Laboratory data

- Gd2SiO5 (Ce-doped): melting point (lab-measured) 1950 °C
- Cd(NO3)2(H2O)4: melting point (lab-measured) 59.3 °C
- SrSiO3 (monoclinic): melting point (lab-measured) 1580 °C
- Rb2TiBr6 (fcc): melting point (lab-measured) 672 °C
- XePtF11 (approximate): melting point (lab-measured) 100 °C
- Rb2In3 (Cs2In3 type, incongruent): melting point (lab-measured) 490 °C
- CeTi2O6 (brannerite type, incongruent, approximate, in air): melting point (lab-measured) 1400 °C
- Al5C3N (hexagonal, incongruent): melting point (lab-measured) 2185 °C
- Th: melting point (lab-measured) 1775 °C
- MgBr2(H2O)6 (melt decomposes): melting point (lab-measured) 165 °C
- MgO: melting point (lab-measured) 2790 °C
- ZrC (Fm-3m, B1): melting point (lab-measured) 3450 °C
- Cr5B3: melting point (lab-measured) 1900 °C
- ScB2 (hexagonal): melting point (lab-measured) 2250 °C
- Ho(NO3)3(H2O)4: melting point (lab-measured) 84 °C
- Li2SiO3: melting point (lab-measured) 1188 °C
- Si (polycrystal, heavily doped): melting point (lab-measured) 1410 °C
- WC (P-6m2, hexagonal Bh type, incongruent, peritectic to melt and C): melting point (lab-measured) 2785 °C
- Na2K (incongruent, peritectic decomposition to solid Na and melt): melting point (lab-measured) 6.9 °C
- CsSc(SO4)2 (P321, trigonal, anhydrous alum type, incongruent): melting point (lab-measured) 1114 °C
- ZrS2: melting point (lab-measured) 1480 °C
- MgNi2: melting point (lab-measured) 1180 °C
- KBeF3: melting point (lab-measured) 406 °C
- NbF5 (monoclinic): melting point (lab-measured) 80 °C
- ZnSe (approximate): melting point (lab-measured) 1500 °C
- CrB: melting point (lab-measured) 1999 °C
- Zn: melting point (lab-measured) 415.3 °C
- Si (Fd-3m, diamond): melting point (lab-measured) 1423 °C
- TiAu4 (I4/m, MoNi4 type (D1a), incongruent, peritectic formation with liquid): melting point (lab-measured) 1172 °C
- Cr2O3: melting point (lab-measured) 2280 °C
- LiClO3: melting point (lab-measured) 127.8 °C
- Cr2O3: melting point (lab-measured) 2343 °C